Laboratory data

formula & method & Curie temperature [K] \\
\hline
CuCr2S4 & experiment & 375 \\
Na5Fe3F14 (γ) & experiment & 80 \\
Co2HfSn (Fm-3m, L2_1) & experiment & 394 \\
Fe3Pt (Pm-3m, L1_2, degree of order S = 0.75) & experiment & 394 \\
EuS (zero applied field) & experiment & 16 \\
YFe10V2 & experiment & 532 \\
SmGa & experiment & 108 \\
Ce3Fe25.0Cr4.0H5.4 (C2/m, powder) & experiment & 398 \\
Tb (α, hcp, antiferromagnetic to ferromagnetic) & experiment & 220 \\
Gd5Si1.7Ge2.3 (on cooling, first-order transition with thermal hysteresis) & experiment & 260 \\
Dy (α', mean of cooling and warming) & experiment & 90 \\
PdMnSb & experiment & 500 \\
HoNi1.09Al0.91 (P-62m, Fe2P type) & experiment & 27 \\
Ni & experiment & 632 \\
MnSb2Te4 (ferromagnetic samples; others reported antiferromagnetic) & experiment & 25 \\
Er (approximate value) & experiment & 20 \\
Y2.4Ca0.6Fe4.7V0.3O12 & experiment & 540 \\
La0.625Ca0.375MnO3 (approximate) & experiment & 270 \\
Cs2Mn(V(CN)6) & experiment & 125 \\
CrMn2O4 & experiment & 65 \\
Fe0.799Zn0.201 (solid solution) & experiment & 925 \\
Ni0.4Mg0.6Fe2O4 (Fd-3m, ceramic, spinel, slowly cooled (annealed)) & experiment & 733 \\
EuS0.9985Cl0.0015 (Fm-3m, rock-salt) & experiment & 18 \\
Ho (P63/mmc, hcp, helical to conical spiral) & experiment & 20 \\
EuO (Fm-3m, NaCl type) & experiment & 70 \\
CeCuSi & experiment & 16 \\
Ni0.7641Al0.2359 & experiment & 69 \\
Ni1.81Co0.22Mn1.45In0.52 (polycrystal, L21 austenite, austenite phase) & experiment & 397 \\
MnAs (P63/mmc, NiAs type, on heating) & experiment & 318 \\
Gd3Fe5O12 & experiment & 564 \\
NdFe10.5Mo1.5 (I4/mmm, ThMn12 type) & experiment & 440 \\
Co2CrGa (Heusler) & experiment & 488 \\